Experimental results

formula & method & cohesive energy [eV per atom] \\
\hline
Ta (bcc) & experiment & 8.09 \\
GaP & experiment & 3.56 \\
Al (at 0 K) & experiment & 3.34 \\
Ta (standard sublimation enthalpy) & experiment & 8.11 \\